Measured properties

| composition | thermal conductivity [W/(m K)], measured |
|---|---|
| KCl (sylvite, average of literature measurements, mostly 20-35 C, 298 K) | 6.7 |
| Al (material prepared by melting) | 222 |
| W2B5 (hexagonal) | 52 |
| BeO (ceramic, 99.5% BeO, density 2.80 g/cm3, 293 K) | 230 |